Values from experiment

Task: give the experimental result for Br3Mo6Se5 (hP15, Mo6PbS8 type).
Answer: superconducting temperature 7.1 K

Task: give the experimental result for Ag5Pb2O6 (diamagnetic transition, possible superconductivity).
Answer: superconducting temperature 0.048 K

Q: What superconducting temperature has been measured for HgBa2Ca2Cu3O8 (oxygen-excess O8+delta, 0.10 interstitial O4 per Hg)?
A: 94 K.

Task: give the experimental result for Tl1.47Ba1.8La0.2CuO5.33 (polycrystal, after O2 annealing).
Answer: superconducting temperature 36 K